Measured properties

As measured, K2Cu3(SO4)3O (P21/c, fedotovite, from X-ray cell) is found to have a density of 3.17 g/cm³.
As measured, ZrH1.87 is found to have a density of 5.61 g/cm³.
As measured, Fe9O3(Si6O17)(OH)5 (P21/c, deerite) is found to have a density of 3.84 g/cm³.
BaK2(CrO4)2 was studied experimentally, and its density equals 3.65 g/cm³.
As measured, Pu (γ, 508 K) is found to have a density of 17.14 g/cm³.
KMn8O16 (cryptomelane) was studied experimentally, and its density equals 4.3 g/cm³.
SiO2 was studied experimentally, and its density equals 2.27 g/cm³.
Al2(SO4)3(H2O)18 (alunogen) was studied experimentally, and its density equals 1.65 g/cm³.
As measured, Mg3V2O8 (orthorhombic, calculated from unit cell) is found to have a density of 3.473 g/cm³.
Ce (P63/mmc, α, hcp, calculated from cell dimensions) was studied experimentally, and its density equals 6.78 g/cm³.
KH2AsO4 (tetragonal, 277 K) was studied experimentally, and its density equals 2.851 g/cm³.
As measured, Cr3C2 (theoretical full density) is found to have a density of 6.68 g/cm³.
As measured, MoSi2 is found to have a density of 6.27 g/cm³.
Ag (initial density of shock-test samples) was studied experimentally, and its density equals 10.49 g/cm³.
HfF4 was studied experimentally, and its density equals 7.1 g/cm³.
Li3Ge3Se6 (triclinic, X-ray density) was studied experimentally, and its density equals 4.255 g/cm³.
As measured, Ge (diamond cubic, 293 K) is found to have a density of 5.323 g/cm³.
Ti5Si3 (P63/mcm, D8_8, calculated from lattice constants) was studied experimentally, and its density equals 4.33 g/cm³.
As measured, CaAl2Si2O8 (anorthite, printed as specific gravity) is found to have a density of 2.76 g/cm³.
As measured, PbO2 (plattnerite, given as specific gravity) is found to have a density of 9.375 g/cm³.
HfGa0.1Sb0.9 (cubic, X-ray density from lattice parameter) was studied experimentally, and its density equals 11.313 g/cm³.
As measured, CaCe(CO3)2F (C2/c, synchysite) is found to have a density of 3.99 g/cm³.
As measured, Cu3KS2 (C2/m, CsAg3S2 type, X-ray density) is found to have a density of 4.46 g/cm³.
CrO2 (P42/mnm, rutile) was studied experimentally, and its density equals 4.9 g/cm³.
As measured, ThN is found to have a density of 11.9 g/cm³.
Bi2Se3 (hexagonal, 298 K) was studied experimentally, and its density equals 7.5 g/cm³.
Sr2SnS5 (orthorhombic, directly measured, not X-ray) was studied experimentally, and its density equals 3.88 g/cm³.
As measured, YS2 is found to have a density of 4.35 g/cm³.
MgAlPO5 (α, monoclinic, calculated from X-ray cell) was studied experimentally, and its density equals 2.71 g/cm³.
As measured, Ca(Al2Si4O12)(H2O)4 (laumontite) is found to have a density of 2.28 g/cm³.
As measured, Th (initial density of shock-compression sample) is found to have a density of 11.68 g/cm³.
As measured, BaPtCl4(H2O)3 is found to have a density of 2.868 g/cm³.